Reported measurements

Co (specific gravity, water at 0 C = 1) | experimental | density 8.95 g/cm³
Te6Cl2O11 (273 K) | experimental | density 5.5 g/cm³
Ag3PO4 (P-43n) | experimental | density 6.39 g/cm³
Er3Al5O12 (Ia-3d, garnet) | experimental | density 6.397 g/cm³
ZnGa6Pb5S15 (orthorhombic, calculated from X-ray cell) | experimental | density 5.36 g/cm³
MoB (tetragonal, X-ray density) | experimental | density 8.77 g/cm³
Ca3Al2Si3O12 (grossular, 298 K) | experimental | density 3.595 g/cm³
Cr5Al8 | experimental | density 4.261 g/cm³
B2H6 (90 K) | experimental | density 0.577 g/cm³
BaBr2 (orthorhombic, 298 K) | experimental | density 4.79 g/cm³
Ca4Al2(OH)14(H2O)6 (hydrocalumite, monoclinic, specific gravity of mineral) | experimental | density 2.15 g/cm³
U (α, 103 K) | experimental | density 19.229 g/cm³
Sb (gray metallic, rhombohedral, given as specific gravity) | experimental | density 6.691 g/cm³
CdCe2S4 (I-43d, Th3P4 type, calculated from X-ray lattice parameter) | experimental | density 5.27 g/cm³
CaS2O6(H2O)4 (trigonal, 298 K) | experimental | density 2.176 g/cm³
Mg(ClO3)2(H2O)6 (orthorhombic, 298 K) | experimental | density 1.8 g/cm³
Zn (P63/mmc, calculated from X-ray cell) | experimental | density 7.135 g/cm³
Cu (cubic, 298 K) | experimental | density 8.932 g/cm³
KAlSi2O6 (leucite) | experimental | density 2.469 g/cm³
RbCu4S3 (P4/mmm, tetragonal) | experimental | density 4.975 g/cm³
CaV6O16(H2O)9 (metahewettite) | experimental | density 2.51 g/cm³
Ba0.86Sr0.14Ti0.9Zr0.1O3 (ceramic, cubic, X-ray density) | experimental | density 5.96 g/cm³
AcPO4(H2O)0.5 (hexagonal LaPO4.1/2H2O type, X-ray density from lattice constants) | experimental | density 5.48 g/cm³
Ca2Mn(AsO4)2(H2O)2 (P21/c, brandtite) | experimental | density 3.67 g/cm³